## Cu (at 800 nm)
Experimental results
extinction coefficient: 4.84

## Y2O3 (film, at 250 nm)
Experimental results
extinction coefficient: 0.005

## Ag (at 2000 nm, 298 K)
Experimental results
extinction coefficient: 12.2

## TiO2 (film, at 640 nm, ALD film, 60 nm thick, 378 K)
Experimental results
extinction coefficient: 0.000781

## PbSe (at 632 nm, 298 K)
Experimental results
extinction coefficient: 2.8

## Mg (at 633 nm)
Experimental results
extinction coefficient: 5.74

## Ge (at 1060 nm, 298 K)
Experimental results
extinction coefficient: 0.1

## Au (film, at 650 nm)
Experimental results
extinction coefficient: 3.5

## Cu (at 589 nm, 300 K)
Experimental results
extinction coefficient: 2.81

## BeO (at 10600 nm)
Experimental results
extinction coefficient: 1.402

## Al2O3 (amorphous, at 103.3 nm)
Experimental results
extinction coefficient: 1.17

## InAs (at 488 nm, 298 K)
Experimental results
extinction coefficient: 1.9

## PbS (at 632.8 nm)
Experimental results
extinction coefficient: 1.444

## TiSi2 (at 619.9 nm, C54, along a)
Experimental results
extinction coefficient: 2.943

## Ni (film, at 540 nm, evaporated)
Experimental results
extinction coefficient: 3.27

## Ag (at 440 nm)
Experimental results
extinction coefficient: 2.5985

## Au (at 650 nm, bulk metal)
Experimental results
extinction coefficient: 3.5

## Na (yellow light)
Experimental results
extinction coefficient: 2.61

## IrO2 (at 600 nm, along c)
Experimental results
extinction coefficient: 1.1

## Nd (film, at 600 nm, evaporated)
Experimental results
extinction coefficient: 1.37

## Au (at 950 nm)
Experimental results
extinction coefficient: 6.1

## Cu (film, at 650 nm, vacuum-deposited thin film)
Experimental results
extinction coefficient: 3.57

## C (Fd-3m, at 60 nm, diamond)
Experimental results
extinction coefficient: 1.13

## Pd2Si (at 193.7 nm, hexagonal, in the basal plane)
Experimental results
extinction coefficient: 1.323

## K (at 472 nm)
Experimental results
extinction coefficient: 1

## Ag (film, at 546 nm)
Experimental results
extinction coefficient: 3.14

## GaP (at 10000 nm, n-type)
Experimental results
extinction coefficient: 0.0269

## Ge (at 1240 nm, bulk sample)
Experimental results
extinction coefficient: 0.05

## Cr (at 200 nm, 298 K)
Experimental results
extinction coefficient: 1.7

## Ni (at 2000 nm)
Experimental results
extinction coefficient: 8.54

## Ir (at 632.8 nm)
Experimental results
extinction coefficient: 5.09

## Fe (at 12398 nm)
Experimental results
extinction coefficient: 33.07